Reported measurements

compound, source, saturation moment per atom [μB]
SrFe12O19 (M-type hexaferrite), lab-measured, 0.64